- BaTiO3 (tetragonal, 296 K): elastic constant C66 (measured) 134 GPa
- NaAlSi3O8 (low albite, triclinic; x2 parallel to b, x1 perpendicular to b and c): elastic constant C66 (measured) 33.5 GPa
- Mg2SiO4 (forsterite, adiabatic, 298 K): elastic constant C66 (measured) 81 GPa
- Na0.71Ca0.29Al1.29Si2.71O8 (plagioclase): elastic constant C66 (measured) 34.3 GPa
- LiNbO3 (constant field, dependent constant (c11-c12)/2): elastic constant C66 (measured) 75 GPa
- NH4H2AsO4 (I-42d, 293 K): elastic constant C66 (measured) 6.2 GPa
- BaTiO3 (tetragonal, 298 K): elastic constant C66 (measured) 113.12 GPa
- PbTiO3: elastic constant C66 (measured) 104 GPa
- CaWO4 (293 K): elastic constant C66 (measured) 44.9 GPa
- K0.8Na0.2NbO3 (orthorhombic, [001]c-poled multidomain, constant field): elastic constant C66 (measured) 85 GPa
- YbAgGe (P-62m, ZrNiAl type, 4.2 K): elastic constant C66 (measured) 25 GPa
- FeSiO3 (ferrosilite, 298 K): elastic constant C66 (measured) 49 GPa
- CaCO3 (aragonite, 298 K): elastic constant C66 (measured) 43 GPa
- Fe2SiO4 (fayalite, average of four dynamical data sets, 298 K): elastic constant C66 (measured) 57 GPa
- LiAlSi2O6 (spodumene, 298 K): elastic constant C66 (measured) 70.7 GPa
- NaNO2 (294 K): elastic constant C66 (measured) 4.8 GPa
- NH4H2AsO4: elastic constant C66 (measured) 6.39 GPa
- Sr0.5Ba0.5Nb2O6 (tetragonal (4mm)): elastic constant C66 (measured) 68.9 GPa
- NaAl11O17 (beta alumina): elastic constant C66 (measured) 108 GPa
- SiO2 (α-quartz, adiabatic, constant electric field, 298 K): elastic constant C66 (measured) 39.88 GPa
- TeO2 (paratellurite): elastic constant C66 (measured) 66 GPa
- Mg1.84Fe0.16SiO4 (olivine, 298 K): elastic constant C66 (measured) 79.3 GPa
- KH2PO4 (tetragonal, 298 K): elastic constant C66 (measured) 6.28 GPa
- Mg (hcp): elastic constant C66 (measured) 16.8 GPa